Experimental results

- YB6 (incongruent): melting point (experimental) 2873 K
- NH3 (solid, triple point, at 45.58 mm Hg): melting point (experimental) 195.46 K
- Ar (solid, triple point): melting point (experimental) 83.79 K
- LiNO3: melting point (experimental) 527 K
- Os (hcp): melting point (experimental) 3288 K
- Al2O3 (hexagonal): melting point (experimental) 2319 K
- AgCl (Fm-3m, rock salt): melting point (experimental) 730 K
- AgFeSe2: melting point (experimental) 1009 K
- Ag (freezing point, relative to Cu point at 1358.03 K): melting point (experimental) 1235.2 K
- Hf (bcc): melting point (experimental) 2506 K
- NbC (cubic): melting point (experimental) 3870 K
- Se (hexagonal): melting point (experimental) 490 K
- P (colourless): melting point (experimental) 317 K
- GeS (incongruent): melting point (experimental) 931 K
- Ba (beta, cubic): melting point (experimental) 1000 K
- PAlCl8 (powder, PCl5-AlCl3 adduct, PCl4+ AlCl4-): melting point (experimental) 616 K